Reported measurements

By experiment, one obtains for Ba6Gd2Al4O15 (ceramic, monoclinic, about 95% dense, from diffusivity with calculated heat capacity, 1073 K) a thermal conductivity of 1.14 W/(m K). Measurements on H2O (ice, 268 K) yield a thermal conductivity of 2.3 W/(m K).